Values from experiment

| formula | hole mobility [cm²/(V s)], measured |
|---|---|
| CrSi2 (8.5e+20 carriers per cm³, p-type, along c, Hall, 298 K) | 21 |
| Hg0.70Cd0.30Te (film, 6.1e+16 carriers per cm³, p-type, As-doped, MOCVD layer, Hall, 77 K) | 353 |
| Si (2.9e+16 carriers per cm³, minority carriers, n-type Czochralski, dopant-compensated; carrier density is of electrons) | 243 |
| PbTe (300 K) | 840 |
| Cu25.58In12.96Ga14.1Se47.36 (I-42d, film, 2.3e+17 carriers per cm³, chalcopyrite, p-type polycrystalline film, Se-deficient, vacuum annealed) | 8.46 |
| Hg0.45Cd0.55Te (p-type, 300 K) | 20 |
| InSb (Hall, 140 K) | 2400 |
| CdTe (approximate, high-resistivity detector material) | 80 |